Experiments find that Al2O3 (ceramic, vacuum sintered) has a Vickers hardness of 21.12 GPa.
Experiment gives (ZrO2)0.98(Y2O3)0.02 (ceramic, tetragonal, coated starting powder) a Vickers hardness of 12.59 GPa.
Experiments find that Al87Ni10Nd3 (amorphous, microhardness, initial amorphous state before pulsed photon irradiation) has a Vickers hardness of 3.7 GPa.
Experiments find that HfC0.98 (Fm-3m, B1 (NaCl), prepared by gas carburization of metal, 300 K) has a Vickers hardness of 25.5 GPa.
Experiments find that Lu2O3 (ceramic, rare-earth-doped transparent ceramic) has a Vickers hardness of 12.5 GPa.
Experiment gives HfC (298 K) a Vickers hardness of 26.1 GPa.
Experiment gives VC (298 K) a Vickers hardness of 29.5 GPa.
Experiments find that (ZrO2)0.97(Y2O3)0.03 (ceramic, tetragonal, Y-TZP, 5.2 wt% Y2O3, typical value, 298 K) has a Vickers hardness of 12.5 GPa.
Experiments find that Er (hexagonal) has a Vickers hardness of 0.589 GPa.
Experiments find that TiB2 (ceramic, load 0.5 N, fine-grained, sintered 1200 C at 4 GPa, 1-3% porosity, 293 K) has a Vickers hardness of 25.6 GPa.
Experiments find that Ni (polycrystal, 10 kg load, carbonyl nickel powder metallurgy, 298 K) has a Vickers hardness of 0.75 GPa.
Experiments find that CuAl2 (θ, load-independent, from 0.5-49 N load series) has a Vickers hardness of 3.94 GPa.
Experiment gives AlN (ceramic, hot-pressed) a Vickers hardness of 12 GPa.
Experiment gives MgAl2O4 (ceramic) a Vickers hardness of 18 GPa.
Experiments find that Fe2O3 has a Vickers hardness of 5 GPa.
Experiment gives W2B5 a Vickers hardness of 26.46 GPa.
Experiment gives TiN (ceramic, fully dense, spark-plasma sintered, 100-200 nm grains) a Vickers hardness of 12.8 GPa.
Experiments find that Ti3GeC2 (polycrystal, asymptotic value at high load) has a Vickers hardness of 2.2 GPa.
Experiment gives Cu57Zr43 (amorphous, 293 K) a Vickers hardness of 5.3 GPa.
Experiments find that C (diamond) has a Vickers hardness of 70 GPa.
Experiment gives B (β-rhombohedral) a Vickers hardness of 49 GPa.
Experiments find that Ti2SC (polycrystal, spark plasma sintered) has a Vickers hardness of 6.7 GPa.
Experiment gives Ag (annealed) a Vickers hardness of 0.28 GPa.
Experiment gives Ti0.2Nb0.2Ta0.2Mo0.2W0.2Si2 (ceramic, hexagonal) a Vickers hardness of 12 GPa.
Experiments find that WC ((0001) face, Meyer hardness, 1.08 HV, load about 2 N) has a Vickers hardness of 18.036 GPa.
Experiments find that ZrO2 (ceramic, typical engineering ceramic) has a Vickers hardness of 12 GPa.
Experiment gives Dy a Vickers hardness of 0.544 GPa.
Experiments find that Ag (293 K) has a Vickers hardness of 0.251 GPa.
Experiment gives Nd0.01Ce0.08Zr0.91O1.995 (ceramic, tetragonal, 99.5% dense) a Vickers hardness of 8.4 GPa.
Experiment gives Nb (Im-3m, bcc, Meyer hardness, 1.08 HV) a Vickers hardness of 0.972 GPa.
Experiments find that BN (cubic, approximate, load 0.25-1.5 N) has a Vickers hardness of 46 GPa.
Experiments find that Zr0.7856Y0.2144O1.8928 (cubic, 20 wt% Y2O3 stabilized, 298 K) has a Vickers hardness of 16.1 GPa.